[experimental] Au (at 400 nm): reflectance = 32 %
[experimental] Cu (at 200 nm, electrolytically polished or vacuum-deposited surface, 298 K): reflectance = 28 %
[experimental] CuFeS2 (I-42d, chalcopyrite, green light): reflectance = 41.5 %
[experimental] ZnS (F-43m, at 589 nm, sphalerite): reflectance = 17.5 %
[experimental] Cu9Fe8S16 (I-43m, at 640 nm, talnakhite): reflectance = 43 %
[experimental] PdCuBiS3 (Pnma, at 546 nm, malyshevite, R2 polarisation): reflectance = 33 %
[experimental] PtS (cooperite, in air): reflectance = 39 %
[experimental] Pb4Bi6S13 (at 700 nm, cannizzarite, R2, higher of two polarisations, natural mineral): reflectance = 49.2 %